When Cu2S (hexagonal) is measured, the unit cell is a = 3.96 Å, c = 6.72 Å. Researchers measured K2NiF4 (I4/mmm, K2NiF4 type, 298 K) and found that its unit cell is a = 4.01 Å, c = 13.08 Å. When Y2Ti2O7 (Fd-3m, pyrochlore, regression of lattice parameter data, value at 0 C, 273 K) is measured, the unit cell is a = 10.09 Å. Researchers measured CaSb2O6 (P-31m, powder, hexagonal, P-31m, doped with 2 mol% Mn4+) and found that its unit cell is a = 5.24 Å, c = 5.02 Å. When K2O (Fm-3m, fluorite) is measured, the unit cell is a = 6.44 Å. When Ba4Sm2Cu2O9 (powder, oxygen-deficient O9-z, prepared under 100 Pa O2) is measured, the unit cell is a = 11.97 Å, b = 11.89 Å, c = 3.85 Å. Researchers measured PrBi (Fm-3m, NaCl type) and found that its unit cell is a = 6.45 Å. Researchers measured CoZnSnO4 (Fd-3m, spinel) and found that its unit cell is a = 8.65 Å. Researchers measured Ba2Ce2NaFeTi2Si8O26(OH)(H2O) (orthojoaquinite-(Ce)) and found that its unit cell is a = 10.49 Å, b = 9.66 Å, c = 22.26 Å. When (As3S4)(AsF6) is measured, the unit cell is a = 19.96 Å, b = 5.93 Å, c = 9.44 Å. Researchers measured Te9.5Si17.5 (Fd-3c, related to clathrate type-VII, high-pressure phase, approximate composition) and found that its unit cell is a = 21.14 Å. When Fe (Fm-3m, γ, fcc, precipitates from copper, effectively unconstrained, 298 K) is measured, the unit cell is a = 3.59 Å. Researchers measured CuSO4(H2O)5 (triclinic cell) and found that its unit cell is a = 6.14 Å, b = 10.74 Å, c = 5.99 Å. Researchers measured VBr2 (hexagonal) and found that its unit cell is a = 3.78 Å, c = 6.19 Å. Researchers measured EuSc2Se4 (CaFe2O4 type) and found that its unit cell is a = 12.13 Å, b = 14.24 Å, c = 3.93 Å. When Ni3Sn (P63/mmc, D0_19) is measured, the unit cell is a = 5.29 Å, c = 4.24 Å. Researchers measured NiY3 (powder, minor phase in hydrogen-cycled Mg-Ni-Cu-Y alloy) and found that its unit cell is a = 6.94 Å, b = 9.64 Å, c = 6.37 Å. When Ca2SiO4 (β (larnite), synthetic) is measured, the unit cell is a = 5.48 Å, b = 6.76 Å, c = 9.28 Å. When B2S3 (monoclinic) is measured, the unit cell is a = 4.04 Å, b = 10.72 Å, c = 18.62 Å. When ScAlMgO4 (R-3m, (1,1)-type) is measured, the unit cell is a = 3.24 Å, c = 25.15 Å. When NiP2 (Pa-3, pyrite, 298 K) is measured, the unit cell is a = 5.48 Å. Researchers measured NaBaBi2(PO4)3 (I-43d, powder, eulytite) and found that its unit cell is a = 10.26 Å. When LiCoO2 (R-3m, HT-LCO, layered) is measured, the unit cell is a = 2.82 Å, c = 14.08 Å. Researchers measured NdP (Fm-3m, rock salt) and found that its unit cell is a = 5.84 Å.